Reported measurements

As measured, NbSe2 (P63/mmc, 2H) is found to have a superconducting temperature of 7.2 K. YBa2Cu3O7 (film, zero-resistance temperature, thin film) was studied experimentally, and its superconducting temperature equals 84 K. Y2O2Bi (polycrystal, slight excess O incorporated, partial-volume superconductivity, inter-net distance 6.63 A) was studied experimentally, and its superconducting temperature equals 2 K. La (one of two values listed) was studied experimentally, and its superconducting temperature equals 6 K. As measured, Bi2Sr2CaCu2O8 (film, Bi-2212, onset, oxygen-excess (8+delta), electrodeposited on Ag, sintered at 810 C in air, before O2 anneal, approximate) is found to have a superconducting temperature of 87 K. As measured, Bi2Sr2CaCu2O8 (film, 2212, zero resistance, 1000 A thick film) is found to have a superconducting temperature of 87 K. Tl2Ba2CaCu2O8 (film, Tl-2212, zero resistance, c-axis oriented film on polycrystalline YSZ) was studied experimentally, and its superconducting temperature equals 104 K. As measured, SnSb is found to have a superconducting temperature of 2.3 K. Ta0.855Nb0.855Hf0.43Zr0.43Ti0.43 (Im-3m, film, bcc) was studied experimentally, and its superconducting temperature equals 6.8 K. Tl2Ba2Ca2Cu3O10 was studied experimentally, and its superconducting temperature equals 125 K. As measured, Li0.3Ti1.1S2 (Ti3S4 type, hexagonal) is found to have a superconducting temperature of 13 K. As measured, La1.45Nd0.4Sr0.15CuO4 is found to have a superconducting temperature of 24 K. As measured, Be0.957Re0.043 (cubic (Be22Re type)) is found to have a superconducting temperature of 9.6 K. Tl2Ba2CaCu2O8 (Tl-2212, nominal oxygen content) was studied experimentally, and its superconducting temperature equals 105 K. Nb0.83Ge0.17 (Pm-3n, A15, annealed at 1350 C, sample contains impurity phases) was studied experimentally, and its superconducting temperature equals 5.8 K. As measured, LaTe (Fm-3m, NaCl type) is found to have a superconducting temperature of 1.5 K. Bi2Sr2CaCu2O8 (Bi-2212) was studied experimentally, and its superconducting temperature equals 95 K. Ir0.69Y0.31 (Fd-3m, C15) was studied experimentally, and its superconducting temperature equals 1.4 K. La1.94Ba0.06CuO4 (approximate) was studied experimentally, and its superconducting temperature equals 15 K. As measured, V3Si (Pm-3n, film, A15) is found to have a superconducting temperature of 16 K. Tl2Ba2Ca2Cu3O10 (film, 2223, zero resistance) was studied experimentally, and its superconducting temperature equals 116 K. GeZr3 (Ti3P type) was studied experimentally, and its superconducting temperature equals 0.4 K. Bi2Sr2CaCu2O8 (Bi2212, overdoped, hole doping 0.22, oxygen content 8+delta) was studied experimentally, and its superconducting temperature equals 65 K. As measured, ErRh4B4 (polycrystal, upper transition of reentrant superconductor) is found to have a superconducting temperature of 8.7 K.